Experimental results

composition, source, static permittivity
ZnO, measured, 11
NaCl (at 60 Hz), measured, 5.9
"PbSc0.5Ta0.5O3 (ceramic, at 1 kHz, under 4 V/um bias, approximate, 313 K)", measured, 2000
"Ba4Sm9.3333Ti14.4Sn3.6O54 (ceramic, microwave frequency)", measured, 59
"La0.3Sr0.7Al0.65Ta0.35O3 (cubic perovskite, 298 K)", measured, 22
"Pb0.94Sr0.06Ti0.47Zr0.53O3 (ceramic, poled, constant stress (free), along a)", measured, 1480
"PrTiNbO6 (Pnma, ceramic, aeschynite, at microwave frequency)", measured, 53
"La0.5Ca0.75Zr0.25Ti0.5O3 (ceramic, at microwave frequency)", measured, 26
"Pb(Zr0.52Ti0.48)O3 (ceramic, perovskite, poled, constant stress, perpendicular to poling axis, 298 K)", measured, 1180
"Al2O3 (R-3c, ceramic, α, at 1 MHz, 99.9% pure, grain size 15-45 um, 298 K)", measured, 10
"BaTiO3 (ceramic, grain size 800 nm, maximum versus grain size)", measured, 5000
ZnSe (300 K), measured, 9
"SiO2 (amorphous, fused quartz, up to 1 MHz, 293 K)", measured, 3.7
"SiO2 (quartz, 0° X-cut, along a)", measured, 4.5
"PbTiO3 (tetragonal, clamped, along c)", measured, 31
"Pb(Zn0.3333Nb0.6667)O3 (perovskite, along [111])", measured, 900
"AlN (ceramic, at 1 MHz, commercial substrate, likely contains sintering aids, 298 K)", measured, 8.5
"Na0.02Ca0.98Al1.98Si2.02O8 (plagioclase, var. anorthite, at radio frequencies)", measured, 7.1
"BaTiO3 (ceramic, poled ceramic, clamped, along perpendicular to poling axis)", measured, 1120
"CuCl (F-43m, zincblende)", measured, 7
"NdAlO3 (trigonal, 298 K)", measured, 20
"Al2O3 (ceramic, at 1 kHz, 99.9% alumina, 3.96 g/cm3)", measured, 9.9